composition & method & superconducting temperature [K] \\
\hline
Y2Rh3Si5 (Ibam, U2Co3Si5 type) & experiment & 2.7 \\
PdSn & experiment & 0.41 \\
Br2Mo6S6 (Mo6PbS8 type) & experiment & 14 \\
Ta0.335Nb0.335Hf0.11Zr0.11Sc0.074Mo0.036 (Im-3m, bcc) & experiment & 7.5 \\
Y5Rh4Ge10 (tP38) & experiment & 1.4 \\
Ga5V2 & experiment & 3.5 \\
(TaNb)79(HfZrTi)14 (film, bcc, sputtered, nominal composition) & experiment & 6.3 \\
Fe1.05Se0.2Te0.8 & experiment & 10 \\
Hg0.8Tl0.2Ba2CuO4.233 (ceramic, oxygen annealed) & experiment & 106 \\
La3S4 & experiment & 8.2 \\
BaFe1.886Rh0.114As2 (122-type) & experiment & 24 \\
Ga (ordinary crystalline material) & experiment & 1.1 \\